By experiment, one obtains for Bi1.08NbSe2.90 (misfit layered crystal, EDX composition) a unit cell of c = 24.18 Å.
Measurements on AlB2 (hexagonal) yield a unit cell of a = 3.01 Å.
By experiment, one obtains for CeAl3(AsO4)2(OH)6 (R-3m, arsenoflorencite-(Ce), natural sample, some La and Nd on Ce site) a unit cell of a = 7.03 Å, c = 16.52 Å.
By experiment, one obtains for MoS2 (P63/mmc, hexagonal) a unit cell of a = 3.15 Å.
By experiment, one obtains for K2Hg3Sn2S8 (α, orthorhombic) a unit cell of a = 19.52 Å.
By experiment, one obtains for As2Se3 (monoclinic) a unit cell of a = 12.07 Å, b = 9.9 Å, c = 4.28 Å.
By experiment, one obtains for Na6Mg2(CO3)4(SO4) (Fd-3, tychite) a unit cell of a = 13.93 Å.
Measurements on Pr1.106Fe4B4 (P42/n, 298 K) yield a unit cell of a = 7.16 Å.
Measurements on CsB9O14 (α, tetragonal) yield a unit cell of a = 8.74 Å, c = 15.72 Å.
Measurements on ZnTe (F-43m, sphalerite, 298 K) yield a unit cell of a = 6.1 Å.
Measurements on Sr3Te(Zn2Ge)Ge2O14 (trigonal) yield a unit cell of a = 8.32 Å, c = 5.06 Å.
By experiment, one obtains for SmCrO3 (orthorhombic) a unit cell of b = 5.51 Å.
Measurements on GeSe (orthorhombic) yield a unit cell of a = 4.38 Å, b = 3.82 Å, c = 10.79 Å.
By experiment, one obtains for MnCO3 (R-3c, rhodochrosite, natural crystal, about 91 mol% MnCO3 with Fe, Mg, Ca) a unit cell of a = 4.77 Å, c = 15.65 Å.
Measurements on HfFeSi (Co2Si type) yield a unit cell of a = 6.32 Å, b = 3.91 Å, c = 7.12 Å.
Measurements on Sm(OH)3 (hexagonal) yield a unit cell of a = 6.35 Å, c = 3.65 Å.
Measurements on Mg2SiO4 (forsterite) yield a unit cell of a = 4.75 Å, b = 10.19 Å, c = 5.98 Å.
By experiment, one obtains for K2HgNi(NO2)6 a unit cell of a = 10.31 Å.
By experiment, one obtains for F (Pm-3n, β, cP16, solid F2, below -219.67 C) a unit cell of a = 6.67 Å.
Measurements on Yb3C (Pm-3m, Fe4N type, cubic) yield a unit cell of a = 4.99 Å.
Measurements on Al2Y3 (P42nm, Al2Gd3 type) yield a unit cell of a = 8.22 Å, c = 7.62 Å.
By experiment, one obtains for Cu5Zn8 (I-43m, γ brass, Cu5Zn8 type) a unit cell of a = 8.86 Å.
By experiment, one obtains for Ga2S3 (P63mc, wurtzite, high-temperature beta form) a unit cell of a = 3.69 Å, c = 6.03 Å.
Measurements on Mn0.86Zn0.14Te (F-43m, zincblende, solubility-limit composition) yield a unit cell of a = 6.26 Å.
Measurements on Sr0.97La0.02TiO3 (Pm-3m, powder, perovskite, pseudocubic cell, octahedral tilting ignored) yield a unit cell of a = 3.9 Å.
Measurements on Nb4C3 (Pm-3m) yield a unit cell of a = 4.45 Å.
By experiment, one obtains for HgTlAsS3 (christite, natural) a unit cell of a = 6.11 Å, b = 16.19 Å, c = 6.11 Å.
By experiment, one obtains for Cu2ZnSiS4 (orthorhombic wurtz-stannite) a unit cell of a = 7.44 Å, b = 6.39 Å, c = 6.13 Å.
By experiment, one obtains for Fe0.97Mn0.03 (Im-3m, bcc (A2), solubility limit of solid solution) a unit cell of a = 2.87 Å.
By experiment, one obtains for Ca2MnO3.8F0.2 (I4/mmm, powder, K2NiF4 type, along c, 298 K) a unit cell of c = 12.02 Å.
Measurements on BaCdVF7 (BaMnGaF7 type) yield a unit cell of a = 13.85 Å, b = 5.4 Å, c = 15.04 Å.
By experiment, one obtains for La2O2S (hexagonal) a unit cell of a = 4.05 Å, c = 6.94 Å.